Reported measurements

composition & method & cohesive energy [kcal/mol] \\
\hline
Pd (heat of atomization at 25 C, 298 K) & experiment & 91 \\
SrS (298 K) & experiment & 226 \\